[measured] AlAs (F-43m, film, zincblende, on pressure increase, to undetermined structure): transition pressure = 12.4 GPa
[measured] KCa2Nb3O10 (powder, orthorhombic layered perovskite, to unspecified high-pressure phase, no pressure medium, 298 K): transition pressure = 13.5 GPa
[measured] CsH (Fm-3m, NaCl type, to CsCl type): transition pressure = 1.2 GPa
[measured] AgI: transition pressure = 0.3923 GPa
[measured] HgTe (F-43m, zincblende, to orthorhombic C2221 structure, first observed): transition pressure = 2.25 GPa
[measured] FeO (Fm-3m, rock-salt (B1), to rhombohedrally distorted rock-salt (rB1), 298 K): transition pressure = 16 GPa
[measured] KHSO4 (II, to IV, 473 K): transition pressure = 0.1775 GPa
[measured] KCN (between modifications II and III, 423 K): transition pressure = 2.1359 GPa